Mg2Si (Fm-3m) | measured | elastic constant C44 46 GPa